Researchers measured Al66Cr28Si6 (P63/mmc, τ(μ), metastable phase) and found that its unit cell is a = 32.3 Å.
Researchers measured CaPr0.5Nb0.5O3 (monoclinic perovskite) and found that its unit cell is a = 4.06 Å, b = 4.05 Å, c = 4.06 Å.